Task: give the experimental result for CdTe (highest observed, 300 K).
Answer: electron mobility 0.105 m²/(V s)

Q: What electron mobility has been measured for Cd3As2 (I41cd, α, tetragonal)?
A: 2.6 m²/(V s).

Task: give the experimental result for Hg0.7Cd0.3Te (n-type, 77 K).
Answer: electron mobility 5 m²/(V s)

Task: give the experimental result for PbS (298 K).
Answer: electron mobility 0.065 m²/(V s)

Task: give the experimental result for Ge (77 K).
Answer: electron mobility 4 m²/(V s)

Task: give the experimental result for CdS (highest observed, 300 K).
Answer: electron mobility 0.035 m²/(V s)

Task: give the experimental result for Ge (Fd-3m, diamond, highest value, Hall, 300 K).
Answer: electron mobility 0.38 m²/(V s)

Task: give the experimental result for GaAs (298 K).
Answer: electron mobility 0.8 m²/(V s)

Task: give the experimental result for Ga0.05In0.95Sb (polycrystal, 300 K).
Answer: electron mobility 3.5 m²/(V s)

Task: give the experimental result for ZnTe (highest observed, 300 K).
Answer: electron mobility 0.034 m²/(V s)

Task: give the experimental result for Ge (Fd-3m, diamond, lattice mobility, 298 K).
Answer: electron mobility 0.38 m²/(V s)

Q: What electron mobility has been measured for GaAs (intrinsic material)?
A: 0.86 m²/(V s).